composition, source, superconducting temperature [K]
"Li0.06ZrNCl (powder, YOF type)", experimental, 15.2
"(V0.99Mo0.01)3Si (Pm-3n, Cr3Si type)", experimental, 16